ZnGeP2 (chalcopyrite, d14) | experimental | second-harmonic coefficient 75 pm/V
Ba2NaNb5O15 (at 1064 nm, d15) | experimental | second-harmonic coefficient -13 pm/V
BaB2O4 (at 1313 nm, β, d22, absolute value) | experimental | second-harmonic coefficient 1.9 pm/V
RbTiOPO4 (at 1064 nm, d33, absolute value) | experimental | second-harmonic coefficient 17 pm/V
NH4H2PO4 (at 1064 nm, d36) | experimental | second-harmonic coefficient 0.53 pm/V
KTiOAsO4 (at 1064 nm, orthorhombic, d33) | experimental | second-harmonic coefficient 16 pm/V
LiInS2 (d31) | experimental | second-harmonic coefficient 7.2 pm/V
ZnS (P63mc, at 852 nm, α, d33) | experimental | second-harmonic coefficient 17 pm/V
KNbO3 (at 1064 nm, d32, relative to quartz d11 = 0.3 pm/V) | experimental | second-harmonic coefficient 13 pm/V
CuCl (F-43m, at 1318 nm, zincblende, d14) | experimental | second-harmonic coefficient -5.5 pm/V
BaTiO3 (tetragonal, d15, bulk) | experimental | second-harmonic coefficient 17 pm/V
PbTiO3 (at 1064.2 nm, tetragonal, d33) | experimental | second-harmonic coefficient 8.5 pm/V
BaTiO3 (at 1064 nm, d15) | experimental | second-harmonic coefficient 17 pm/V
LiNbO3 (d31, congruent composition) | experimental | second-harmonic coefficient 4.8 pm/V
AgGaS2 (at 2530 nm, d36) | experimental | second-harmonic coefficient 14 pm/V
CdGeAs2 (at 10600 nm, d36, absolute value, measured relative to GaAs) | experimental | second-harmonic coefficient 282 pm/V
LiNbO3 (at 1064 nm, d22, congruent melting composition) | experimental | second-harmonic coefficient 2.3 pm/V
NH4H2AsO4 (d36, relative to ADP) | experimental | second-harmonic coefficient 0.45 pm/V
LiB3O5 (d33) | experimental | second-harmonic coefficient 0.05 pm/V
RbTiOPO4 (d32) | experimental | second-harmonic coefficient 3.6 pm/V
KH2PO4 (I-42d, d14) | experimental | second-harmonic coefficient 0.37 pm/V
LiNbO3 (at 1064 nm, d33, congruent composition) | experimental | second-harmonic coefficient -30 pm/V
KNbO3 (at 1064 nm, orthorhombic, d24) | experimental | second-harmonic coefficient 12 pm/V
LiGaO2 (orthorhombic, d31) | experimental | second-harmonic coefficient 0.066 pm/V
CaS2O6(H2O)4 (at 694.3 nm, d11) | experimental | second-harmonic coefficient 0.053 pm/V
LiIO3 (at 1060 nm, crystal class 6, d14) | experimental | second-harmonic coefficient 0.31 pm/V
LiNbO3 (at 1064 nm, trigonal, d33, 5% Mg-doped) | experimental | second-harmonic coefficient 25 pm/V
InPS4 (at 1064 nm, tetragonal, d31) | experimental | second-harmonic coefficient 26 pm/V
AlPO4 (at 1058.2 nm, trigonal, d14, approximate) | experimental | second-harmonic coefficient 0.009 pm/V
NH4H2PO4 (at 694.3 nm, d36) | experimental | second-harmonic coefficient 0.48 pm/V
LiB3O5 (at 1064 nm, d311) | experimental | second-harmonic coefficient 0.85 pm/V
YAl3(BO3)4 (d11) | experimental | second-harmonic coefficient 1.7 pm/V